Laboratory data

Task: give the experimental result for Cu (polycrystal, rolled).
Answer: Poisson's ratio 0.37

Q: What Poisson's ratio has been measured for C (cubic, quasi-isotropic, 298 K)?
A: 0.0704.

Q: What Poisson's ratio has been measured for Re (P63/mmc, hcp, approximate, 298 K)?
A: 0.275.

Q: What Poisson's ratio has been measured for MgO (Fm-3m, rock salt, Hill average of single-crystal constants, 293 K)?
A: 0.183.

Task: give the experimental result for Al (from cubic elastic compliances, -s12/s11, along [100]).
Answer: Poisson's ratio 0.36

Q: What Poisson's ratio has been measured for Mo (from cubic elastic compliances, -s12/s11, along [100])?
A: 0.26.

Q: What Poisson's ratio has been measured for Hf (annealed)?
A: 0.328.

Task: give the experimental result for C (Fd-3m, diamond, from compliance ratio S12/S11).
Answer: Poisson's ratio 0.1